Measured properties

Researchers measured SiO2 (quartz, X-cut, thickness mode) and found that its piezoelectric coefficient d11 is 2.31 pC/N.
Researchers measured SiO2 (α-quartz, X-cut, longitudinal) and found that its piezoelectric coefficient d11 is 2.3 pC/N.
When SiO2 (α, 298 K) is measured, the piezoelectric coefficient d11 is -2.31 pC/N.
Researchers measured SiO2 (quartz, x-cut, along a) and found that its piezoelectric coefficient d11 is 2.31 pC/N.
Researchers measured SiO2 (quartz) and found that its piezoelectric coefficient d11 is 2.32 pC/N.
When SiO2 (quartz) is measured, the piezoelectric coefficient d11 is 2.26 pC/N.
Researchers measured SiO2 (α-quartz, adiabatic, about 10 kHz, 293 K) and found that its piezoelectric coefficient d11 is 2.31 pC/N.
When SiO2 (α-quartz, right-handed quartz) is measured, the piezoelectric coefficient d11 is -2.3 pC/N.